Measured properties

## Cd (P63/mmc, hcp, 293 K)
Experimental results
unit cell: a = 2.973 Å, c = 5.606 Å

## Er (P63/mmc, hcp (A3))
Experimental results
unit cell: a = 3.54 Å, c = 5.6 Å

## Cu2ZnGeS4 (reported as stannite, Cu/Zn disorder likely)
Experimental results
unit cell: c = 10.54 Å

## Zn3BPO7 (β, hexagonal)
Experimental results
unit cell: c = 13.069 Å

## SnS (film, orthorhombic, vacuum evaporated, Sn:S = 1:0.84)
Experimental results
unit cell: a = 4.317 Å, c = 3.981 Å

## LaMn2O5
Experimental results
unit cell: a = 7.689 Å, b = 8.714 Å, c = 5.727 Å

## Na12Ca3Fe2(Si6O18)2 (imandrite)
Experimental results
unit cell: a = 10.331 Å, b = 10.546 Å, c = 7.426 Å

## LaNiBN (tetragonal)
Experimental results
unit cell: a = 3.725 Å

## LaCo2Ga (PrCo2Ga type)
Experimental results
unit cell: a = 5.09 Å, b = 4.071 Å, c = 6.978 Å

## La (Fm-3m, β, 293 K)
Experimental results
unit cell: a = 5.304 Å

## GaAsO4(H2O)2 (orthorhombic)
Experimental results
unit cell: a = 10.133 Å, b = 8.83 Å, c = 9.89 Å

## Mn5Ga6 (orthorhombic (1/1, 1/1) approximant)
Experimental results
unit cell: a = 12.6 Å, b = 12.5 Å, c = 14.8 Å

## Mg3La (Fm-3m, BiF3 type)
Experimental results
unit cell: a = 7.509 Å

## YBa2(Cu0.99Ni0.01)4O8 (powder, 124 phase, nominal composition)
Experimental results
unit cell: a = 3.842 Å, b = 3.872 Å, c = 27.241 Å

## Mn (Im-3m, δ, bcc, high-temperature phase, stable 1406-1517 K)
Experimental results
unit cell: a = 3.081 Å

## Ba(Sc0.5Re0.5)O3 (Fm-3m, (NH4)3FeF6 type)
Experimental results
unit cell: a = 8.163 Å

## MnPt3 (cP4)
Experimental results
unit cell: a = 3.9 Å

## MgFe(SO4)2(OH)(H2O)7 (botryogen)
Experimental results
unit cell: a = 10.5 Å, b = 17.84 Å, c = 7.12 Å

## InOOH
Experimental results
unit cell: a = 3.27 Å, b = 4.56 Å, c = 5.26 Å

## Co2.51Fe0.49Sn2S2 (trigonal)
Experimental results
unit cell: a = 5.367 Å, c = 13.207 Å

## LiH (Fm-3m, rock-salt, deuteride, 7LiD isotopic composition, 298 K)
Experimental results
unit cell: a = 4.069 Å

## Na2Ge2Se5 (orthorhombic, first modification)
Experimental results
unit cell: c = 10.991 Å

## CuAl(SO4)2Cl(H2O)14 (aubertite)
Experimental results
unit cell: a = 6.288 Å, b = 13.239 Å, c = 6.284 Å

## NbN0.942 (Fm-3m, NbN III, NaCl type, 48.5 at. % N)
Experimental results
unit cell: a = 4.389 Å

## TaFeTe4 (β, after heating to 450 °C, coexisting with α phase)
Experimental results
unit cell: a = 3.64 Å

## Fe2O3 (cubic)
Experimental results
unit cell: a = 8.35 Å

## CaMg(CO3)2 (R-3, dolomite)
Experimental results
unit cell: a = 4.806 Å, c = 16.006 Å

## Yb (Fm-3m, ccp, 298 K)
Experimental results
unit cell: a = 5.48 Å

## Na2S2O3(H2O)5
Experimental results
unit cell: a = 7.53 Å, b = 21.57 Å, c = 5.944 Å

## AlFe2 (body-centred cubic)
Experimental results
unit cell: a = 2.889 Å

## MgPt (P213, FeSi type (B20))
Experimental results
unit cell: a = 4.863 Å

## CaNa2(SO4)2 (glauberite)
Experimental results
unit cell: a = 10.129 Å, b = 8.306 Å, c = 8.533 Å